Mg (P63/mmc, hcp) | experimental | heat capacity 25 J/(mol K)